Experimental results

- SrWO4 (tetragonal): unit cell (experimental) a = 5.4 Å, c = 11.9 Å
- Lu1.65Ni21B6 (Fm-3m, 298 K): unit cell (experimental) a = 10.63 Å
- PbNi(SeO3)2 (α, orthorhombic): unit cell (experimental) a = 12.75 Å, b = 5.46 Å, c = 7.83 Å
- FeRh (Pm-3m, CsCl type, furnace cooled from 1000 C): unit cell (experimental) a = 2.99 Å
- Na4SnS4 (tetragonal): unit cell (experimental) a = 7.84 Å, c = 6.95 Å
- Se (selenium type): unit cell (experimental) a = 4.34 Å, c = 4.95 Å
- YBa2Cu3O7 (film, epitaxial (001) MOCVD film on LaAlO3, oxygen annealed): unit cell (experimental) c = 11.69 Å
- MgPbF6 (R-3, LiSbF6 type, 298 K): unit cell (experimental) a = 5.25 Å, c = 13.96 Å
- MnSiO3 (rhodonite, 298 K): unit cell (experimental) a = 6.68 Å, b = 7.66 Å, c = 12.2 Å
- BaZn(SCN)4(H2O)7 (tetragonal): unit cell (experimental) a = 18.95 Å, c = 10.32 Å
- NdTaO4 (monoclinic): unit cell (experimental) a = 5.24 Å, b = 5.6 Å, c = 5.43 Å
- Sr2Ni(NO2)6 (Fm-3m, K2PtCl6 type): unit cell (experimental) a = 10.54 Å
- AgCrP2O7 (NaFeP2O7 (II) type): unit cell (experimental) a = 7.3 Å, b = 7.93 Å, c = 9.48 Å
- PdCu3 (Pm-3m, L1_2): unit cell (experimental) a = 3.72 Å
- Ti3Ir (Pm-3n, A15): unit cell (experimental) a = 5 Å
- K8Si46 (clathrate I): unit cell (experimental) a = 10.28 Å
- BiFeO3 (R3c, powder, rhombohedral R3c): unit cell (experimental) a = 5.58 Å, c = 13.87 Å
- TiPt (α, B19): unit cell (experimental) c = 4.82 Å
- SrF2 (Fm-3m, fluorite, 298 K): unit cell (experimental) a = 5.8 Å
- BaFeF4 (orthorhombic): unit cell (experimental) b = 14.84 Å, c = 5.83 Å
- MnTe (P63/mmc, NiAs type, composition may deviate from nominal): unit cell (experimental) a = 4.12 Å, c = 6.7 Å
- Co (Fm-3m, α (fcc), above 422 °C): unit cell (experimental) a = 3.54 Å
- KSbF6 (powder, cubic low-temperature form, low-temperature form): unit cell (experimental) a = 10.18 Å
- K2B4O7 (triclinic): unit cell (experimental) a = 6.48 Å